Reported measurements

According to lab measurements, SiC (P63mc, 6H, p-type, with Cs) has a Schottky barrier for holes of 2.28 eV.
In the laboratory, GaP (interface Fermi level above valence band maximum, with Al) shows a Schottky barrier for holes of 1.17 eV.
According to lab measurements, CuInSe2 (I-42d, chalcopyrite, effective barrier height, with In) has a Schottky barrier for holes of 0.62 eV.
According to lab measurements, Si (with Pt) has a Schottky barrier for holes of 0.23 eV.
In the laboratory, SiC (P63mc, 6H, p-type, linear fit in T, with Ni, 300 K) shows a Schottky barrier for holes of 1.62 eV.
According to lab measurements, SiC (P63mc, (0001) face, 4H, annealed at 500 C, with Ti0.58W0.42) has a Schottky barrier for holes of 1.91 eV.
In the laboratory, Hg0.78Cd0.22Te (p-type, with Al) shows a Schottky barrier for holes of 0.071 eV.
In the laboratory, AlAs (p-type, with Au) shows a Schottky barrier for holes of 0.96 eV.